Values from experiment

Measurements on DyIrSi3 yield a Curie-Weiss temperature of 15.7 K. By experiment, one obtains for CoO (fcc) a Curie-Weiss temperature of -280 K. By experiment, one obtains for HCrO2 a Curie-Weiss temperature of -279.6 K. Measurements on FeO (face-centred cubic) yield a Curie-Weiss temperature of -570 K.